Laboratory data

[measured] Ba0.6Sr0.4TiO3 (film, undoped, at 9.487 GHz, zero bias, on MgO(100)): static permittivity = 742
[measured] CdS (constant stress (unclamped), along polar axis, along c): static permittivity = 10.3
[measured] Ca(Gd0.5Ta0.5)O3 (ceramic, perovskite, microwave frequency): static permittivity = 27
[measured] Ba2Ti9O20 (ceramic, microwave frequencies, commercial dielectric resonator): static permittivity = 40
[measured] MgWO4 (component 22, at 5 to 500 kHz, 298 K): static permittivity = 18
[measured] LiNb3O8: static permittivity = 34
[measured] InAs (from infrared data, 298 K): static permittivity = 14.55
[measured] Ba0.5Sr0.5TiO3 (film, 200 nm thick film, Pt electrodes): static permittivity = 300
[measured] BeO (P63mc, wurtzite): static permittivity = 6.7
[measured] KClO4: static permittivity = 5.9
[measured] ZnGeP2 (I-42d, chalcopyrite, at 10 to 70 MHz, along a): static permittivity = 15
[measured] Ba16Nb12TiO48 (ceramic, microwave frequency): static permittivity = 42.9
[measured] (Bi1.5Zn0.5)(Zn0.5Nb1.5)O7 (Fd-3m, film, cubic pyrochlore, approximate, sol-gel film fired at 750 C): static permittivity = 150
[measured] SiO2 (amorphous, film, RF magnetron sputtered, no reactive gas): static permittivity = 4
[measured] BaTiO3 (tetragonal, along c, 298 K): static permittivity = 160
[measured] Na0.88Bi0.12Nb0.76Ti0.24O3 (ceramic): static permittivity = 1350